Values from experiment

composition	magnetic order (lab-measured)
Fe2O3 (R-3c, hematite, below -10 C; weakly ferromagnetic at room temperature)	antiferromagnetic